MoSe₂
Energy gap: 1.1 eV

LiMo₆Se₈
Energy gap: 0 eV